Experimental results

- Nb0.558Mo0.442 (for Nb, 1973 to 2373 K): activation energy of diffusion (measured) 393.6 kJ/mol
- NaCl (for Na, 833 to 1053 K): activation energy of diffusion (measured) 158 kJ/mol
- Fe (Fm-3m, γ, fcc, interstitial diffusion, for N): activation energy of diffusion (measured) 168 kJ/mol
- Ni (lattice self-diffusion, for Ni, 1123 to 1373 K): activation energy of diffusion (measured) 276 kJ/mol
- SiO2 (amorphous, silica glass, for He): activation energy of diffusion (measured) 28 kJ/mol
- MgO (low-temperature extrinsic regime, dislocation-sensitive, chemically polished, for O): activation energy of diffusion (measured) 213 kJ/mol
- Zr (β, low-energy term of two-exponential fit, for Ce, 1153 to 1873 K): activation energy of diffusion (measured) 173 kJ/mol
- SiO2 (quartz, for Na, along c): activation energy of diffusion (measured) 103 kJ/mol
- TiO2 (P42/mnm, rutile, for O, along c, 1150 to 1450 K): activation energy of diffusion (measured) 251 kJ/mol
- Pt (dilute, for Fe): activation energy of diffusion (measured) 243 kJ/mol
- Cr0.69Fe0.31 (for Cr, 1223 to 1523 K): activation energy of diffusion (measured) 316 kJ/mol
- Au0.5Ni0.5 (polycrystal, for Ni): activation energy of diffusion (measured) 186.3 kJ/mol
- Ti0.7U0.3 (γ, chemical interdiffusion, for Ti-U, 1223 to 1348 K): activation energy of diffusion (measured) 165.1 kJ/mol
- Ni (for Al): activation energy of diffusion (measured) 259 kJ/mol
- Al0.935Ag0.065 (chemical interdiffusion coefficient, for Ag, 773 to 868 K): activation energy of diffusion (measured) 154.9 kJ/mol
- Al2Zr3 (interdiffusion, for Al, 1273 to 1573 K): activation energy of diffusion (measured) 272.1 kJ/mol